Values from experiment

When Ge (Fd-3m, diamond, split-off, averaged over directions) is measured, the hole mass is 0.08 m_e. Researchers measured Si (spherical band approximation, heavy holes) and found that its hole mass is 0.5 m_e.